Laboratory data

## HfO2 (film, 25 nm thick film, 298 K)
Measured results
static permittivity: 18.5

## Ti0.8Sn0.2Te3O8 (ceramic, microwave, about 4 GHz, 10% porosity)
Measured results
static permittivity: 41